NaAlSiO4 | lab-measured | unit cell a = 9.99 Å, c = 8.46 Å
NiWO4 | lab-measured | unit cell a = 4.6 Å, b = 5.665 Å, c = 4.912 Å
Pb10Te6O20(OH)14(CrO4)(H2O)5 (chromschieffelinite, orthorhombic) | lab-measured | unit cell a = 9.665 Å, b = 19.496 Å, c = 10.51 Å
PdO (tetragonal PdO type) | lab-measured | unit cell a = 3.03 Å, c = 5.33 Å
LiMg2Zn3 (P63/mmc, MgNi2-type superstructure) | lab-measured | unit cell a = 10.46 Å, c = 17.05 Å
FePd (P4/mmm, film, L1_0, 40 nm film on MgO, deposited at 400 C, order parameter 0.80) | lab-measured | unit cell a = 3.852 Å, c = 3.688 Å
ThO2 (face-centred cubic) | lab-measured | unit cell a = 5.59 Å
NiCr2O4 (Fd-3m, powder, spinel) | lab-measured | unit cell a = 8.299 Å
Ba8Cu5.01Si5.93Ge34.28Sn0.55 (Pm-3n, polycrystal, type-I clathrate) | lab-measured | unit cell a = 10.667 Å
Fe3Si (Fm-3m, BiF3 type) | lab-measured | unit cell a = 5.655 Å
Na4Al3Si3O12Cl (sodalite) | lab-measured | unit cell a = 8.9 Å
AgGaGe4Se10 (orthorhombic γ-phase) | lab-measured | unit cell a = 12.413 Å